Experiments find that NaB5O6(OH)4(H2O)3 (sborgite, measured specific gravity) has a density of 1.713 g/cm³.
Experiment gives SrCe(CO3)2(OH)(H2O) (Pnma, ancylite, X-ray density) a density of 3.939 g/cm³.
Experiments find that K2Sr9Nb20O60 (tetragonal tungsten bronze) has a density of 5.058 g/cm³.
Experiments find that Be3Al2Si6O18 (beryl, natural emerald, trace Cr, Gachala Colombia) has a density of 2.7 g/cm³.
Experiment gives Ca5(PO4)3Cl (chlorapatite, CaCl2-deficient (17.3% Cl deficiency), melt-grown, 299.85 K) a density of 3.14 g/cm³.
Experiment gives HgO (293 to 298 K) a density of 11.1 g/cm³.
Experiments find that Ca5(PO4)3Cl (apatite, X-ray density) has a density of 3.185 g/cm³.
Experiment gives LiYF4 (I41/a, scheelite) a density of 3.95 g/cm³.
Experiments find that ZrBeSi (hexagonal) has a density of 4.95 g/cm³.
Experiment gives BaNiFe17O27 (P63/mmc, W-type hexaferrite, X-ray density) a density of 5.32 g/cm³.
Experiments find that Mn2(AsO4)(OH) (P21/c, sarkinite, natural mineral, nearly pure) has a density of 4.18 g/cm³.
Experiments find that FeTiO3 (R-3, ilmenite, full crystal density) has a density of 4.819 g/cm³.
Experiment gives Na2SO4 (thenardite) a density of 2.7 g/cm³.
Experiments find that AgMnO4 has a density of 4.4 g/cm³.
Experiments find that K8Si46 (Pm-3n) has a density of 2.439 g/cm³.
Experiment gives ZrO2 (monoclinic) a density of 5.827 g/cm³.
Experiments find that RbBiF4 has a density of 6.3 g/cm³.
Experiments find that TiCl4 (solid) has a density of 2.06 g/cm³.
Experiments find that CaCO3 (calcite, 298 K) has a density of 2.712 g/cm³.
Experiments find that (Na2O)6(P2O5)(V2O5)4(MoO3)14(H2O)48 (printed as specific gravity) has a density of 2.597 g/cm³.
Experiments find that La (β, cubic) has a density of 6.17 g/cm³.
Experiments find that YB6 (Pm-3m, cubic) has a density of 3.7 g/cm³.
Experiment gives Ga (complex, 298 K) a density of 5.91 g/cm³.
Experiments find that Tl3AsSe3 (R3m) has a density of 7.7 g/cm³.